Measured properties

| formula | Young's modulus [GPa], measured |
|---|---|
| TiB2 (fiber) | 510 |
| Si3N4 (ceramic, hot-pressed, 1273 K) | 275 |
| Cu (along [111]) | 190.3 |
| Cd (hcp, average) | 55 |
| Cr2AlC (211 MAX phase) | 282 |
| Ni75Si8B17 (amorphous) | 103 |
| Si3N4 (nominal value, 300 K) | 250 |
| Si (along [100], 293 K) | 129.2 |